Measured properties

- Sr4GaN3O (orthorhombic, 150 K): unit cell (measured) a = 7.4 Å, b = 24.338 Å, c = 7.404 Å
- Mg0.5Mn0.5Fe2O4 (Fd-3m, spinel, fraction of Mg on A sites 0.18): unit cell (measured) a = 8.455 Å
- Tl2NaBi(NO2)6 (cubic): unit cell (measured) a = 11.01 Å
- Gd (Im-3m, β, bcc, high-temperature phase): unit cell (measured) a = 4.06 Å
- Mg2Si5Al4O18 (cordierite): unit cell (measured) a = 17.13 Å, b = 9.8 Å, c = 9.35 Å
- LaSrFeO4 (I4/mmm, K2NiF4 type): unit cell (measured) a = 3.88 Å, c = 12.76 Å
- AgZn2AlS4 (wurtzite type): unit cell (measured) a = 3.846 Å, c = 6.313 Å
- Al5C3N (P63mc): unit cell (measured) a = 3.281 Å, c = 21.67 Å